{"formula": "Si (amorphous, mean value over a temperature interval, 300 K)", "source": "measured", "heat capacity [cal/(mol K)]": 5.08}
{"formula": "Na4P2O7 (290 to 371 K)", "source": "measured", "heat capacity [cal/(mol K)]": 60.7}
{"formula": "ZrC (298.15 K)", "source": "measured", "heat capacity [cal/(mol K)]": 9}
{"formula": "Li (300 K)", "source": "measured", "heat capacity [cal/(mol K)]": 5.66}
{"formula": "C (graphite, 300 K)", "source": "measured", "heat capacity [cal/(mol K)]": 2.06}
{"formula": "Ca2V2O7 (298 K)", "source": "measured", "heat capacity [cal/(mol K)]": 50.08}
{"formula": "OsS2 (298 K)", "source": "measured", "heat capacity [cal/(mol K)]": 14.861}
{"formula": "CuSO4(H2O)3 (A, 298 K)", "source": "measured", "heat capacity [cal/(mol K)]": 48.997}
{"formula": "ErCl3(H2O)6 (extrapolated from below about 260 K to 298 K, 298 K)", "source": "measured", "heat capacity [cal/(mol K)]": 82.3}
{"formula": "Sm (α, 298 K)", "source": "measured", "heat capacity [cal/(mol K)]": 7.064}
{"formula": "MgCl2 (298.15 K)", "source": "measured", "heat capacity [cal/(mol K)]": 17.02}
{"formula": "KClO3 (298 K)", "source": "measured", "heat capacity [cal/(mol K)]": 23.96}
{"formula": "ZrF4 (298 K)", "source": "measured", "heat capacity [cal/(mol K)]": 24.76}
{"formula": "Al (face-centered cubic)", "source": "measured", "heat capacity [cal/(mol K)]": 5.82}
{"formula": "MnO2 (mean value over a temperature interval, 298 K)", "source": "measured", "heat capacity [cal/(mol K)]": 14.27}
{"formula": "Ni(NO3)2(H2O)6 (298 K)", "source": "measured", "heat capacity [cal/(mol K)]": 110}
{"formula": "Yb (298 K)", "source": "measured", "heat capacity [cal/(mol K)]": 6.389}
{"formula": "Sc2O3 (mean value over a temperature interval, 295 K)", "source": "measured", "heat capacity [cal/(mol K)]": 24.84}
{"formula": "Fe (average over range, 273 to 303 K)", "source": "measured", "heat capacity [cal/(mol K)]": 6}
{"formula": "W (298 K)", "source": "measured", "heat capacity [cal/(mol K)]": 6.1}
{"formula": "HgS (black, 298 K)", "source": "measured", "heat capacity [cal/(mol K)]": 11.1}
{"formula": "NbO2 (298 K)", "source": "measured", "heat capacity [cal/(mol K)]": 13.79}
{"formula": "CuS (mean value over a temperature interval, 298 K)", "source": "measured", "heat capacity [cal/(mol K)]": 11.89}
{"formula": "ZrBr4 (298 K)", "source": "measured", "heat capacity [cal/(mol K)]": 29.83}
{"formula": "C (diamond)", "source": "measured", "heat capacity [cal/(mol K)]": 1.4}
{"formula": "TeO2 (298 K)", "source": "measured", "heat capacity [cal/(mol K)]": 16}
{"formula": "Li (bcc, 293 K)", "source": "measured", "heat capacity [cal/(mol K)]": 5.66}
{"formula": "AlP (298 K)", "source": "measured", "heat capacity [cal/(mol K)]": 10}
{"formula": "CaZrO3 (298 K)", "source": "measured", "heat capacity [cal/(mol K)]": 23.88}
{"formula": "KCl (298 K)", "source": "measured", "heat capacity [cal/(mol K)]": 12.31}
{"formula": "BaCl2(H2O)2 (mean over range, 273 to 307 K)", "source": "measured", "heat capacity [cal/(mol K)]": 37.3}
{"formula": "Be3N2 (293 K)", "source": "measured", "heat capacity [cal/(mol K)]": 16.6}